Laboratory data

compound & method & reflectance [%] \\
\hline
Cu9S5 (at 546 nm, digenite, natural mineral, polished section) & experiment & 21.9 \\
V2TiO5 (at 589 nm, berdesinskiite, lower value of bireflectance pair) & experiment & 20.1 \\
PbAs2S4 (P21/c, at 400 nm, sartorite, R2, polished section) & experiment & 43.6 \\
W (at 4000 nm) & experiment & 95 \\